CsNO3(HNO3) by measurement -> melting point 104 °C
Yb (γ) by measurement -> melting point 819 °C
MnS (α) by measurement -> melting point 1610 °C
RbAl(SO4)2(H2O)12 by measurement -> melting point 99 °C